Measured properties

As measured, CaMg0.7Al0.6Si1.7O6 (clinopyroxene, mean from room temperature, along b) is found to have a linear thermal expansion coefficient of 13.3 10⁻⁶/K. As measured, Al2O3 (R-3c, corundum, ruby, along c) is found to have a linear thermal expansion coefficient of 5.31 10⁻⁶/K. Mn3Zn0.5Ge0.5N (antiperovskite, antiferromagnetic phase, 350 to 530 K) was studied experimentally, and its linear thermal expansion coefficient equals 3.07 10⁻⁶/K. Zr (α, in the basal plane, 293 K) was studied experimentally, and its linear thermal expansion coefficient equals 5.644 10⁻⁶/K.